{"formula": "CsBi2Ti2NbO9.97 (powder, orthorhombic layered perovskite, 297 K)", "source": "experimental", "unit cell": "a = 30.76 Å, b = 5.45 Å, c = 5.5 Å"}
{"formula": "ZnCo2O4 (Fd-3m, spinel)", "source": "experimental", "unit cell": "a = 8.12 Å"}
{"formula": "PrBrH2 (R-3m)", "source": "experimental", "unit cell": "a = 3.95 Å, c = 31.4 Å"}
{"formula": "Fe2MnSi (Fm-3m, L21, 298 K)", "source": "experimental", "unit cell": "a = 5.66 Å"}
{"formula": "CaGaF5 (β, CaFeF5 type)", "source": "experimental", "unit cell": "b = 9.98 Å, c = 7.54 Å"}
{"formula": "Pu (δ', body-centred tetragonal)", "source": "experimental", "unit cell": "a = 3.33 Å, c = 4.46 Å"}
{"formula": "Ba2NiGaF9 (orthorhombic Ba2ZnAlF9 type)", "source": "experimental", "unit cell": "a = 17.71 Å, b = 5.62 Å, c = 7.42 Å"}
{"formula": "BaMn0.4Co0.6O2.83 (P63/mmc, 12H)", "source": "experimental", "unit cell": "a = 5.69 Å, c = 28.58 Å"}
{"formula": "(NH4)2BaFe(NO2)6", "source": "experimental", "unit cell": "a = 10.52 Å"}
{"formula": "Co2FeSi (Fm-3m, L2_1)", "source": "experimental", "unit cell": "a = 5.66 Å"}
{"formula": "(H3O)Fe3(SO4)2(OH)6 (hydronium jarosite, synthetic)", "source": "experimental", "unit cell": "c = 16.99 Å"}
{"formula": "NaCaB5O9(H2O)5 (probertite)", "source": "experimental", "unit cell": "a = 13.88 Å, b = 12.56 Å, c = 6.61 Å"}
{"formula": "Co2SiO4 (β (modified spinel))", "source": "experimental", "unit cell": "a = 5.75 Å, b = 11.52 Å, c = 8.34 Å"}
{"formula": "Ba3(B3O6)2 (R3, hexagonal)", "source": "experimental", "unit cell": "a = 12.55 Å, c = 12.74 Å"}
{"formula": "(NH4)2Co(BeF4)2(H2O)6", "source": "experimental", "unit cell": "a = 9.27 Å, b = 12.54 Å, c = 6.14 Å"}
{"formula": "La(Mn0.5Ru0.5)O3 (perovskite)", "source": "experimental", "unit cell": "a = 7.84 Å"}
{"formula": "Na2MoF6 (Na2SnF6 type)", "source": "experimental", "unit cell": "a = 5.07 Å, b = 5.07 Å, c = 11.52 Å"}
{"formula": "GaN", "source": "experimental", "unit cell": "c = 5.18 Å"}
{"formula": "CaMg(AsO4)(OH)(H2O)5 (camgasite)", "source": "experimental", "unit cell": "a = 9.18 Å, b = 7.63 Å, c = 16.27 Å"}
{"formula": "K2TeO4 (beta-K2SO4 type)", "source": "experimental", "unit cell": "a = 6.3 Å, b = 10.5 Å, c = 7.9 Å"}
{"formula": "MnTe (hP4)", "source": "experimental", "unit cell": "a = 4.14 Å"}
{"formula": "Al4SiO8 (mullite (2:1), orthorhombic)", "source": "experimental", "unit cell": "a = 7.58 Å, b = 7.69 Å, c = 2.89 Å"}
{"formula": "IF6AuF6 (powder, cubic)", "source": "experimental", "unit cell": "a = 9.57 Å"}
{"formula": "GeO2 (P42/mnm, rutile type)", "source": "experimental", "unit cell": "a = 4.4 Å, c = 2.86 Å"}
{"formula": "MnO2 (polianite)", "source": "experimental", "unit cell": "a = 4.44 Å"}
{"formula": "XeF4 (monoclinic)", "source": "experimental", "unit cell": "a = 5.03 Å"}
{"formula": "LuGaZn4O7 (P63/mmc, (1,4)-type)", "source": "experimental", "unit cell": "a = 3.33 Å, c = 32.45 Å"}
{"formula": "BiPS4", "source": "experimental", "unit cell": "a = 10.6 Å, b = 11.11 Å, c = 19.66 Å"}
{"formula": "Rb2Pt(CN)4Cl0.3(H2O)3 (tetragonal)", "source": "experimental", "unit cell": "a = 10.14 Å, c = 5.8 Å"}
{"formula": "Li2SnSe3 (monoclinic)", "source": "experimental", "unit cell": "a = 12.52 Å, b = 7.21 Å, c = 7.77 Å"}
{"formula": "As2NiO4 (tetragonal)", "source": "experimental", "unit cell": "a = 8.24 Å, c = 5.63 Å"}
{"formula": "Al2CuO4 (Fd-3m, spinel structure)", "source": "experimental", "unit cell": "a = 8.06 Å"}